By experiment, one obtains for OsTi (Pm-3m, B2) a superconducting temperature of 0.46 K.
Measurements on PrMo6S8 (upper end (onset) of transition range, zero pressure) yield a superconducting temperature of 4.02 K.
Measurements on La1.85Sr0.15CuO4 (single-layer perovskite, tetragonal) yield a superconducting temperature of 38 K.
Measurements on Cd (crystalline element) yield a superconducting temperature of 0.52 K.
Measurements on La0.5Th0.5C1.4 (I-43d, Pu2C3 type, carbon content 1.4±0.1; high-pressure synthesis) yield a superconducting temperature of 14.2 K.
Measurements on Rh5Ge3 (Ge3Rh5 type, oP16) yield a superconducting temperature of 2.1 K.
By experiment, one obtains for Nb3Sn (Pm-3n, A15) a superconducting temperature of 17 K.
Measurements on Be (α, bulk, zero field) yield a superconducting temperature of 0.026 K.
Measurements on ErBa2Cu3O6.9 (approximate, nominal value for the series, oxygen content about 6.9) yield a superconducting temperature of 92 K.
By experiment, one obtains for Ba0.6K0.4BiO3 (cubic perovskite-type) a superconducting temperature of 30.5 K.
Measurements on Nb0.75Zr0.25 (solid solution) yield a superconducting temperature of 11 K.
Measurements on Nb3Sn (fast-neutron irradiated 4x10^20 cm^-2, annealed 750 C) yield a superconducting temperature of 13.99 K.
Measurements on ErRh4B4 (tetragonal, zero field, reentrant, normal again below 0.9 K) yield a superconducting temperature of 8.7 K.
Measurements on Bi2Sr2Ca2Cu3O10 (orthorhombic, unspecified oxygen excess) yield a superconducting temperature of 115 K.
Measurements on K0.86Fe2Se1.82 (onset, approximate; crystals show multiphase features) yield a superconducting temperature of 31 K.
By experiment, one obtains for URhGe (approximate) a superconducting temperature of 0.3 K.